[experimental] Sr(Pd0.9Ni0.1)2Ge2 (I4/mmm, polycrystal, ThCr2Si2 type, onset): superconducting temperature = 3.2 K
[experimental] CePt3Si (P4mm, CePt3B type, largest reported value): superconducting temperature = 0.75 K